Experimental results

compound, source, thermal conductivity [W/(m K)]
"Bi0.5Sb1.5Te3 (lattice part, p-type, in the basal plane, 298 K)", lab-measured, 0.7
"Ca5In2Sb6 (Pbam, 500 K)", lab-measured, 1.02